Laboratory data

composition & method & work function [eV] \\
\hline
Ag ((100) face) & experiment & 4.36 \\
GaSb ((110) face, p-type) & experiment & 4.55 \\
Cr & experiment & 4.18 \\
Cs (Im-3m, A2 (bcc)) & experiment & 1.87 \\
Pd & experiment & 5.62 \\
Ag (average value) & experiment & 4.46 \\
Fe2O3 (γ, spinel type) & experiment & 3.9 \\
LaB6 (approximate) & experiment & 2.6 \\